Values from experiment

- TiO2 (298.15 K): standard entropy (lab-measured) 49.92 J/(mol K)
- Cd (hcp, 298 K): standard entropy (lab-measured) 51.75 J/(mol K)
- Co(OH)2 (298 K): standard entropy (lab-measured) 83 J/(mol K)
- La2O3 (298 K): standard entropy (lab-measured) 128.1 J/(mol K)
- Th(NO3)4(H2O)5 (298 K): standard entropy (lab-measured) 543 J/(mol K)
- Mg (hcp, 298 K): standard entropy (lab-measured) 32.66 J/(mol K)
- Li (298 K): standard entropy (lab-measured) 28.2 J/(mol K)
- NiSO4(H2O)6 (α, tetragonal, green): standard entropy (lab-measured) 334.5 J/(mol K)